{"formula": "Mo (fibre or wire)", "source": "measured", "Young's modulus [GPa]": 364}
{"formula": "KCl", "source": "measured", "Young's modulus [GPa]": 20}
{"formula": "TiN", "source": "measured", "Young's modulus [GPa]": 420}
{"formula": "Mo0.9966Si0.0034 (solid solution, 0.34 at.% Si)", "source": "measured", "Young's modulus [GPa]": 308}
{"formula": "Si3N4 (ceramic, commercial grade SN-220, porosity below 0.1%, 293 K)", "source": "measured", "Young's modulus [GPa]": 290}
{"formula": "ZrC (297 K)", "source": "measured", "Young's modulus [GPa]": 359}
{"formula": "Cu0.735Ni0.265 (25 wt% Ni)", "source": "measured", "Young's modulus [GPa]": 147}
{"formula": "Fe (from single-crystal elastic compliances, along [111], 298 K)", "source": "measured", "Young's modulus [GPa]": 273}